CeNi2Ge2 is a metal ($E_g$ = 0 eV).

What is the band gap of GeZr3? It has none, as it is a metal.